compound & method & melting point [°C] \\
\hline
CrF5 (orthorhombic) & experiment & 34 \\
Y (Im-3m, bcc) & experiment & 1522 \\
POCl3 & experiment & 1.2 \\
AgBiS2 (α (schapbachite, cubic)) & experiment & 801 \\